Experimental results

Hg (solid, solid at melting point) was studied experimentally, and its density equals 14 g/cm³.

As measured, Ca3Cr2(SiO4)3 (Ia-3d, garnet (uvarovite), pure synthetic) is found to have a density of 3.9 g/cm³.

As measured, Al3Ni (ε) is found to have a density of 4 g/cm³.

As measured, Gd is found to have a density of 7.9 g/cm³.

Ba4NaSb3O12 (cubic) was studied experimentally, and its density equals 6.7 g/cm³.

U0.8Pu0.2O2 (100% theoretical density) was studied experimentally, and its density equals 11 g/cm³.

Ti3Al was studied experimentally, and its density equals 4.2 g/cm³.

As measured, Gd3Ga5O12 (garnet, X-ray density, 293 K) is found to have a density of 7.1 g/cm³.

BaY2F8 (laser host, lightly Yb-doped) was studied experimentally, and its density equals 5 g/cm³.

Mg3B7O13Cl (Cmc21, orthorhombic boracite) was studied experimentally, and its density equals 2.9 g/cm³.

As measured, NaClO4 (orthorhombic) is found to have a density of 2.5 g/cm³.

Te (hex) was studied experimentally, and its density equals 6.2 g/cm³.

AgAsS2 (smithite) was studied experimentally, and its density equals 4.9 g/cm³.

As measured, UO3 (ε) is found to have a density of 8.7 g/cm³.

As measured, CoSi (P213, B20) is found to have a density of 6.5 g/cm³.

CeSmPbSi2S8 (trigonal, calculated from X-ray cell) was studied experimentally, and its density equals 4.4 g/cm³.

As measured, Tl2CrO4 (Pnma) is found to have a density of 6.9 g/cm³.

As measured, Rh3Pb2Se2 is found to have a density of 11 g/cm³.

CsRh(SO4)2(H2O)12 (293 K) was studied experimentally, and its density equals 2.2 g/cm³.

K2SO4(SbF3)2 (P21/c, monoclinic, measured density) was studied experimentally, and its density equals 3.6 g/cm³.

As measured, Al (wrought metal) is found to have a density of 2.7 g/cm³.

Al(PO3)3 (tetragonal, 298 K) was studied experimentally, and its density equals 2.8 g/cm³.

Cu (solid at the melting point) was studied experimentally, and its density equals 8.3 g/cm³.

LaSF (P4/nmm, tetragonal PbFCl type) was studied experimentally, and its density equals 5.5 g/cm³.

As measured, CoGaF5(H2O)7 is found to have a density of 2.4 g/cm³.

Ca3Mn2Ge3O12 (Ia-3d, garnet) was studied experimentally, and its density equals 4.5 g/cm³.

As measured, Be2(OH)BO3 (hambergite, 298 K) is found to have a density of 2.4 g/cm³.

As measured, MgFe2O4 (cubic) is found to have a density of 4.5 g/cm³.

As measured, Al2O3 (theoretical full density) is found to have a density of 3.9 g/cm³.

ThS (cubic, 293 K) was studied experimentally, and its density equals 9.5 g/cm³.

TiBr3 (rhombohedral) was studied experimentally, and its density equals 4.2 g/cm³.

PaO2 (298 K) was studied experimentally, and its density equals 10 g/cm³.